Reported measurements

Al2O3 (pore-free) | experimental | density 4 g/cm³
KMnF3 (Pm-3m, cubic perovskite, X-ray density, 298 K) | experimental | density 3.409 g/cm³
CuI (marshite) | experimental | density 5.67 g/cm³
Pu (Fm-3m, δ, fcc, 593 K) | experimental | density 15.92 g/cm³
Be (polycrystal, commercial purity, 98-99% Be, consolidated powder) | experimental | density 1.85 g/cm³
Mg2CO3(OH)2(H2O)3 (artinite) | experimental | density 2.04 g/cm³
KAlSi3O8 (adularia) | experimental | density 2.57 g/cm³
Pb4SO4(CO3)2(OH)2 (susannite) | experimental | density 6.5 g/cm³
FeS2 (pyrite) | experimental | density 5.0116 g/cm³
SiO2 (cristobalite, artificial, 298 K) | experimental | density 2.319 g/cm³
Cu (technically pure) | experimental | density 8.9 g/cm³
Mg3MnH7 | experimental | density 2.3 g/cm³
Fe (zone refined, 20 ppm C) | experimental | density 7.87 g/cm³
Ca3Si2O7 (rankinite) | experimental | density 2.96 g/cm³
Pb5Bi12Se23 (calculated from X-ray cell) | experimental | density 7.79 g/cm³
Na2B4O7(H2O)10 (borax, 298 K) | experimental | density 1.715 g/cm³
CaTiO3 (given as specific gravity, 293 K) | experimental | density 4.1 g/cm³
CrBr3 | experimental | density 4.68 g/cm³
Th7S12 (hexagonal) | experimental | density 7.885 g/cm³
Ta2O5 (L (β), orthorhombic, 11-fold superstructure cell) | experimental | density 8.31 g/cm³
SnI4(S8)2 (orthorhombic, X-ray density) | experimental | density 2.93 g/cm³
Mo2FeB2 (P4/mbm) | experimental | density 8.441 g/cm³
Li2SO4 (II, 298 K) | experimental | density 2.221 g/cm³
CaMgSiO4 (Pnma, olivine) | experimental | density 3.03 g/cm³
Nb0.5Re0.5 (P42/mnm, σ) | experimental | density 14.4 g/cm³
AgAuTe4 (sylvanite) | experimental | density 8.2 g/cm³
Na6Si3S8O (monoclinic, calculated from X-ray cell) | experimental | density 2.079 g/cm³
SnO2 (P42/mnm, cassiterite, specific gravity) | experimental | density 7 g/cm³
ZnS (F-43m, zincblende) | experimental | density 4.075 g/cm³
LuBr3 (R-3, rhombohedral, Ce-doped) | experimental | density 5.17 g/cm³
PdHg (P4/mmm, potarite, calculated from X-ray cell) | experimental | density 15.03 g/cm³
MgCO3(H2O)3 (Pmmm, nesquehonite) | experimental | density 1.85 g/cm³